CaF2 (at 410 nm) by measurement -> refractive index 1.44
NaAl(CO3)(OH)2 (at 589 nm, dawsonite, Montreal natural crystal, greatest principal value) by measurement -> refractive index 1.596
NaNO2 (Imm2, at 589 nm, β, least principal value) by measurement -> refractive index 1.35
NaDyF4 (P-6, hexagonal, along c) by measurement -> refractive index 1.51
Mg2Al4Si5O18 (at 589 nm, β-indialite (low-temperature hexagonal), in the basal plane) by measurement -> refractive index 1.541
CdGeAs2 (at 5300 nm, in the basal plane, 293 K) by measurement -> refractive index 3.53
Fe3(SO4)4(H2O)14 (at 589 nm, least principal value) by measurement -> refractive index 1.524
HfO2 (film, at 500 nm) by measurement -> refractive index 2
Al2(SO4)3(H2O)18 (at 589 nm, alunogen, least principal value) by measurement -> refractive index 1.467
CaMn(BeOH)2Si5O13(H2O)2 (at 589 nm, chiavennite, natural, Italy, greatest principal value) by measurement -> refractive index 1.6
RbCa(VO3)3(H2O)5 (at 589 nm, orthorhombic, greatest principal value) by measurement -> refractive index 1.84
Ag2SO4 (at 589 nm, least principal value, 298 K) by measurement -> refractive index 1.7583
Ta2O5 (amorphous, film, at 500 nm, ion-beam sputtered, unannealed (25 C)) by measurement -> refractive index 2.134
K2CrO4 (tarapacaite, anisotropic crystal) by measurement -> refractive index 1.7261
SiO2 (at 589 nm, quartz (class 32), in the basal plane) by measurement -> refractive index 1.544
CdO (cubic, lithium line) by measurement -> refractive index 2.49
MgF2 (film, visible, wavelength not stated exactly) by measurement -> refractive index 1.38
Te (at 28000 nm, along c, 293 K) by measurement -> refractive index 6.18
NaAl(SO4)2(H2O)6 (at 589 nm, tamarugite, middle principal value) by measurement -> refractive index 1.491
LiNb0.03Ta0.97O3 (at 632.8 nm, along c, 293 K) by measurement -> refractive index 2.1829
SiC (at 495.9 nm, hexagonal, 298 K) by measurement -> refractive index 2.68
Na4Fe(CN)6(H2O)10 (P21/c, at 589 nm, greatest principal value) by measurement -> refractive index 1.544
BaTiO3 (at 2128.4 nm, in the basal plane, 298 K) by measurement -> refractive index 2.2947
Au (film, at 301 nm) by measurement -> refractive index 1.53
SiO2 (quartz, in the basal plane) by measurement -> refractive index 1.5276
Mn2(AsO4)(OH) (at 589 nm, sarkinite, least principal value) by measurement -> refractive index 1.793
Ir (at 589 nm) by measurement -> refractive index 2.1
ZnO by measurement -> refractive index 2.0041
BaS (long-wavelength limit, n infinity) by measurement -> refractive index 2.075
Be4Si2O7(OH)2 (at 589 nm, bertrandite, single tabulated index) by measurement -> refractive index 1.605
NaCu2(SO4)2(OH)(H2O) (at 589 nm, natrochalcite, middle principal value) by measurement -> refractive index 1.655
MgF2 (at 640 nm, along c, 298 K) by measurement -> refractive index 1.3886